| composition | Young's modulus [GPa], experimental |
|---|---|
| WC (hexagonal, 293 K) | 708.04 |
| Si3N4 (ceramic, hot-pressed at 1700 C, mostly β with some α, glassy grain boundary phase) | 326 |